compound, source, refractive index
ZnS (at 58.4 nm), measured, 0.79